Measured properties

## CdTe
Experimental results
band gap: 1.6 eV

## CdS (300 K)
Experimental results
band gap: 2.3 eV

## Si (diamond, indirect, 300 K)
Experimental results
band gap: 1.1 eV

## Ge8Sb2Te6Se5 (amorphous)
Experimental results
band gap: 0.9 eV

## Ti2O3 (R-3c, corundum, 298 K)
Experimental results
band gap: 0.2 eV

## CuGaSe2
Experimental results
band gap: 1.7 eV

## Pb14Ag5Sb21S48 (fizelyite)
Experimental results
band gap: 1.7 eV

## In0.71Al0.29N (P63mc, film, wurtzite, zero-density gap, corrected for Burstein-Moss shift and renormalization, spectroscopic ellipsometry, 298 K)
Experimental results
band gap: 1.5 eV

## Si (intrinsic, 300 K)
Experimental results
band gap: 1.1 eV

## AlSb (electrical determination)
Experimental results
band gap: 1.6 eV

## ZnS (P63mc, wurtzite, direct)
Experimental results
band gap: 3.9 eV

## ZnO (typical value)
Experimental results
band gap: 3.4 eV

## PbTe (Fm-3m, cubic, direct, 77 K)
Experimental results
band gap: 0.2 eV

## Cu2O (yellow series, forbidden transition)
Experimental results
band gap: 2.2 eV

## Pr0.7Ca0.3MnO3 (approximate, charge gap)
Experimental results
band gap: 0.5 eV

## Si (Fd-3m, diamond, indirect, to X; spin-orbit splitting removed)
Experimental results
band gap: 1.1 eV

## KI (cubic)
Experimental results
band gap: 6.2 eV

## InSe (300 K)
Experimental results
band gap: 1.3 eV

## LiNbO3 (film, RF magnetron sputtered film)
Experimental results
band gap: 4.2 eV

## CuInSe2 (A exciton energy plus binding energy, p-type, photoluminescence, 1.5 K)
Experimental results
band gap: 1.1 eV

## Si (indirect, Varshni fit extrapolated to 0 K, optical absorption, 0 K)
Experimental results
band gap: 1.2 eV

## MoSe2 (indirect, bulk)
Experimental results
band gap: 1.1 eV

## In2S3 (β, thermal gap)
Experimental results
band gap: 2.3 eV

## Bi2MoO6
Experimental results
band gap: 2.7 eV

## ZnFe2O4
Experimental results
band gap: 1.9 eV

## CdSiAs2 (chalcopyrite, direct, lowest interband transition A)
Experimental results
band gap: 1.6 eV

## KTaO3 (perovskite)
Experimental results
band gap: 3.7 eV

## Ag2S (P21/c, α, acanthite, bulk, approximate value)
Experimental results
band gap: 1.0 eV

## In2O3 (Ia-3, bixbyite)
Experimental results
band gap: 2.7 eV

## GaP (indirect, X minimum, 298 K)
Experimental results
band gap: 2.3 eV

## Ga0.5In0.5P (random alloy, 298 K)
Experimental results
band gap: 1.9 eV

## SiO2 (gate dielectric)
Experimental results
band gap: 9.0 eV